Reported measurements

According to lab measurements, Ca2Al2SiO7 (P-421m, gehlenite) has a unit cell of a = 7.69 Å, c = 5.05 Å.

In the laboratory, Mg5(PO4)2(CO3)(OH)2(H2O)4.5 (kovdorskite) shows a unit cell of a = 4.74 Å, b = 12.9 Å, c = 10.35 Å.

In the laboratory, HgSO4 shows a unit cell of a = 4.815 Å, b = 6.575 Å, c = 4.781 Å.

According to lab measurements, Nb0.67Re0.33 (solid solution) has a unit cell of a = 3.22 Å.

In the laboratory, Mg6Al3(OH)18Na0.6(SO4)1.3(CO3)0.7(H2O)12 (R-3m, motukoreaite) shows a unit cell of a = 9.172 Å, c = 33.51 Å.

According to lab measurements, Mn2.2Ti0.8O4 (Fd-3m, cubic spinel, quenched from 1100-1200 C) has a unit cell of a = 8.632 Å.

In the laboratory, Ho2PbS4 (orthorhombic) shows a unit cell of a = 7.908 Å, b = 28.622 Å, c = 12.022 Å.

According to lab measurements, LaCl3(H2O)7 (triclinic) has a unit cell of a = 8.282 Å, b = 9.237 Å, c = 8.058 Å.

According to lab measurements, AgInTe2 (I-42d, chalcopyrite, 298 K) has a unit cell of a = 6.42 Å, c = 12.59 Å.

In the laboratory, InPO4(H2O)2 (β, monoclinic) shows a unit cell of b = 10.223 Å.

According to lab measurements, ZnSe (300 K) has a unit cell of a = 5.669 Å.

In the laboratory, HoCrO3 (orthorhombic) shows a unit cell of a = 5.243 Å, b = 5.519 Å, c = 7.538 Å.